praseodymium scandium oxide (PrScO₃)
Band-gap energy: 4.74 eV

lead bismuth oxybromide (PbBiO₂Br)
Band-gap energy: 2.47 eV